compound	superconducting temperature (lab-measured) [K]
TiO (Fm-3m, B1 (NaCl), 15% vacancies on both Ti and O sites)	0.7
Zr (zero field)	0.55
SrFe0.875Co0.125AsF (P4/nmm, ZrCuSiAs structure, approximate)	4
YBa2Cu3O6.9 (orthorhombic)	91
La80Au20 (amorphous, metallic glass)	3.5
Mo32Ru48P20 (amorphous, liquid-quenched)	4.68
B4LuRu4 (LuRu4B4 type)	2
TlSr2.3Er0.7Cu2O7 (P4/mmm, 1212, zero resistance)	62
Ce0.5Nd0.5O0.5F0.5BiS2	3.76
(Nb0.5Mo0.5)3Al (Pm-3n, Cr3Si type)	4.9
AuSn	1.25
Pb (fcc)	7.19